Mg3Pb3TeP2O14 exhibits a forbidden gap of about 4.96 eV. It takes 2.02 eV to lift an electron across the forbidden gap of CdP2.